Measured properties

[measured] Al2SiO5 (Pnma, sillimanite): volume thermal expansion coefficient = 14.4 10⁻⁶/K
[measured] SrTiO3: volume thermal expansion coefficient = 28.2 10⁻⁶/K
[measured] Mg2SiO4 (α (olivine), 300 K): volume thermal expansion coefficient = 26.11 10⁻⁶/K
[measured] Lu2W2.5Mo0.5O12 (orthorhombic, 473 to 1073 K): volume thermal expansion coefficient = -20 10⁻⁶/K
[measured] Pb0.94Cd0.06TiO3 (cubic, average bulk (volume) coefficient, 773 to 973 K): volume thermal expansion coefficient = 36.9 10⁻⁶/K
[measured] KF (Fm-3m, NaCl type, 303 to 348 K): volume thermal expansion coefficient = 110 10⁻⁶/K
[measured] Na (293 K): volume thermal expansion coefficient = 212 10⁻⁶/K
[measured] Ca3Al2(SiO4)3 (Ia-3d, grossular garnet, 600 K): volume thermal expansion coefficient = 26.1 10⁻⁶/K
[measured] CaF2 (313 K): volume thermal expansion coefficient = 57.4 10⁻⁶/K
[measured] ZrW2O8 (γ (orthorhombic), mean below room temperature, metastable phase): volume thermal expansion coefficient = -3.4 10⁻⁶/K
[measured] S (orthorhombic, 0 to 291 K): volume thermal expansion coefficient = 139 10⁻⁶/K
[measured] RbCl (Fm-3m, rock salt, 298 K): volume thermal expansion coefficient = 119.4 10⁻⁶/K
[measured] Mg (293 K): volume thermal expansion coefficient = 76.2 10⁻⁶/K
[measured] Lu2(WO4)3 (Pbcn, orthorhombic, 393 to 893 K): volume thermal expansion coefficient = -20.4 10⁻⁶/K
[measured] Fe2O3 (R-3c, corundum structure): volume thermal expansion coefficient = 23.9 10⁻⁶/K
[measured] FeAl2O4 (Fd-3m, hercynite, 300 K): volume thermal expansion coefficient = 15.6 10⁻⁶/K
[measured] CO2 (Pa-3, 200 K): volume thermal expansion coefficient = 870 10⁻⁶/K
[measured] H2O (P63/mmc, ice Ih, 153.15 K): volume thermal expansion coefficient = 78 10⁻⁶/K
[measured] MgCO3 (R-3c, magnesite, 298 K): volume thermal expansion coefficient = 31.93 10⁻⁶/K
[measured] Al2O3 (R-3c, corundum, 1300 K): volume thermal expansion coefficient = 29.55 10⁻⁶/K
[measured] TlCdF3: volume thermal expansion coefficient = 49 10⁻⁶/K
[measured] LiI (fcc, 298 K): volume thermal expansion coefficient = 177 10⁻⁶/K
[measured] Ca2MgSi2O7 (powder, akermanite, mean value): volume thermal expansion coefficient = 32.1 10⁻⁶/K
[measured] Au (three times linear coefficient): volume thermal expansion coefficient = 43 10⁻⁶/K
[measured] MgO (300 to 1250 K): volume thermal expansion coefficient = 40 10⁻⁶/K
[measured] HI (4.2 to 180 K): volume thermal expansion coefficient = 500 10⁻⁶/K
[measured] CaMgSi2O6 (pyroxene, 300 K): volume thermal expansion coefficient = 33.27 10⁻⁶/K
[measured] CaCO3 (aragonite, 298 K): volume thermal expansion coefficient = 61.4 10⁻⁶/K
[measured] Fe2SiO4 (Pnma, fayalite, 298 K): volume thermal expansion coefficient = 25.7 10⁻⁶/K
[measured] RhSb3 (300 K): volume thermal expansion coefficient = 23 10⁻⁶/K
[measured] K3Fe(CN)6 (85 to 290 K): volume thermal expansion coefficient = 224.4 10⁻⁶/K
[measured] KAlSi3O8 (microline, 1073 K): volume thermal expansion coefficient = 23 10⁻⁶/K